{"formula": "Al2SiO4F2 (topaz)", "source": "measured", "elastic constant C13 [GPa]": 84.3}
{"formula": "Ru (hcp)", "source": "measured", "elastic constant C13 [GPa]": 168.2}
{"formula": "Mg", "source": "measured", "elastic constant C13 [GPa]": 20.8}
{"formula": "Li2B4O7 (298 K)", "source": "measured", "elastic constant C13 [GPa]": 29.7}
{"formula": "Al2O3 (298 K)", "source": "measured", "elastic constant C13 [GPa]": 117.18}
{"formula": "CaSO4 (anhydrite, 298 K)", "source": "measured", "elastic constant C13 [GPa]": 15.2}
{"formula": "Sn (I41/amd, β (body-centered tetragonal))", "source": "measured", "elastic constant C13 [GPa]": 39.1}
{"formula": "Pb(Mg0.2333Nb0.4667Ti0.3)O3", "source": "measured", "elastic constant C13 [GPa]": 75.1}
{"formula": "KH2PO4 (293 K)", "source": "measured", "elastic constant C13 [GPa]": 12.2}
{"formula": "Y (P63/mmc, α)", "source": "measured", "elastic constant C13 [GPa]": 20}
{"formula": "Ru (P63/mmc, hcp, 923 K)", "source": "measured", "elastic constant C13 [GPa]": 169.1}
{"formula": "Zn (hexagonal, 77 K)", "source": "measured", "elastic constant C13 [GPa]": 55.2}
{"formula": "LiTaO3 (trigonal)", "source": "measured", "elastic constant C13 [GPa]": 81.2}